CaLaBa(Cu0.93Fe0.07)3O7 (P4/mmm, polycrystal, tetragonal, species B', Cu(2) square pyramidal plane site, aged 12 years, for Fe, 298 K) | lab-measured | quadrupole splitting 0.5 mm/s
(NH4)2FeCl5(H2O) (for Fe, 77 K) | lab-measured | quadrupole splitting 0.23 mm/s
Fe2F5(H2O)2 (Fe(II) site, Fe(H2O)2F4, for Fe, 295 K) | lab-measured | quadrupole splitting 2.4 mm/s
FeGe (powder, hexagonal, for Fe, 390 K) | lab-measured | quadrupole splitting 0.55 mm/s
Te78.4Ga19.6Sn2.0 (amorphous, mean of fitted distribution, second (distorted tetrahedral) Sn site, rapidly quenched, for Sn, 77 K) | lab-measured | quadrupole splitting 0.74 mm/s
FeV2O4 (tetragonally distorted spinel, tetrahedral A site, extrapolated to 0 K, for Fe, 0 K) | lab-measured | quadrupole splitting 3.1 mm/s
Y0.85Ca0.15SrBaCu2.49Fe0.01(BO3)0.50O5.50 (P4/mmm, species G, 12% of spectral area, for Fe, 298 K) | lab-measured | quadrupole splitting 1.5 mm/s
LiFePO4 (triphylite, approximate value, Fe2+ high-spin, lithiated phase in two-phase LixFePO4 sample, for Fe, 298 K) | lab-measured | quadrupole splitting 3 mm/s
LiFeNi3TeO8 (orthorhombic spinel-derived, octahedral B site, for Fe, 298 K) | lab-measured | quadrupole splitting 0.47 mm/s
AuSe (powder, α, Au(III) site, alternative nested doublet fit, for Au) | lab-measured | quadrupole splitting 3 mm/s
Fe6.2Mg0.8Si8O22(OH)2 (amphibole, octahedral Fe2+, area fraction 0.69, for Fe, 298 K) | lab-measured | quadrupole splitting 2.8 mm/s
SbCl3 (powder, given as e2qQ, for Sb, 78 K) | lab-measured | quadrupole splitting 12 mm/s
Te (for Te, 4.2 K) | lab-measured | quadrupole splitting 7.5 mm/s
Mg0.89Fe0.11SiO3 (clinopyroxene, Fe2+ at octahedral M1 site, for Fe, 298 K) | lab-measured | quadrupole splitting 2.6 mm/s
H2TeO3 (for Te, 80 K) | lab-measured | quadrupole splitting 7.7 mm/s
Fe6(OH)12SO4 (green rust GR2, Fe(III) doublet D3, for Fe, 78 K) | lab-measured | quadrupole splitting 0.44 mm/s
Na6Sn2S3Se4 (for Sn, 77 K) | lab-measured | quadrupole splitting 0.71 mm/s
Fe2Ti2O7 (film, for Fe) | lab-measured | quadrupole splitting 0.91 mm/s
FeF3 (rhombohedral (r-FeF3), for Fe) | lab-measured | quadrupole splitting 0.05 mm/s
FeO(OH) (Pnma, goethite, magnetically ordered state, typical value, for Fe) | lab-measured | quadrupole splitting 0.25 mm/s
RuO2 (for Ru) | lab-measured | quadrupole splitting 0.51 mm/s
FeC0.052 (Fm-3m, austenite, Fe with one nearest C (ordered-model fit), for Fe) | lab-measured | quadrupole splitting 0.66 mm/s
TeCl4 (for Te, 4.2 K) | lab-measured | quadrupole splitting 3.5 mm/s
Mg5.5Al2.48Fe3.96(Si5.33Al2.66)O20(OH)16 (powder, chlorite (ripidolite), Fe2+ main doublet, 86.8% area, for Fe, 298 K) | lab-measured | quadrupole splitting 2.6 mm/s
Tb5Fe2B6 (Fe2 on R 3a site, for Fe, 80 K) | lab-measured | quadrupole splitting 0.76 mm/s
Fe3(PO4)2(H2O)8 (vivianite, Fe2+ at M2 site, for Fe) | lab-measured | quadrupole splitting 3.1 mm/s
USn3 (powder, for Sn, 78 K) | lab-measured | quadrupole splitting 1.4 mm/s
FeCl2(H2O)4 (for Fe, 298 K) | lab-measured | quadrupole splitting 3 mm/s
TbMn6Sn5.4Ga0.6 (Sn-2e site, moments along c, for Sn, 167 K) | lab-measured | quadrupole splitting 0.21 mm/s
Mn0.9Fe0.1Te2 (Pa-3, powder, pyrite, for Fe, 197 K) | lab-measured | quadrupole splitting 1.3 mm/s
YFe2 (amorphous, paramagnetic region, for Fe, 80 K) | lab-measured | quadrupole splitting 0.49 mm/s
BiFeO3 (rhombohedrally distorted perovskite, single-sextet fit, for Fe, 298 K) | lab-measured | quadrupole splitting 0.37 mm/s